Sn (polycrystal, not well substantiated) | lab-measured | work function 4.42 eV
Al ((110) face, clean surface) | lab-measured | work function 4.35 eV
Mo (average of literature values) | lab-measured | work function 4.24 eV
Bi | lab-measured | work function 4.3 eV
In | lab-measured | work function 3.75 eV
Mo (approximate, surface state affects value) | lab-measured | work function 4.24 eV
LaB6 ((100) face, Richardson constant 14 A/cm2K2) | lab-measured | work function 2.47 eV
Ru (approximate, effective work function of electrode) | lab-measured | work function 4.8 eV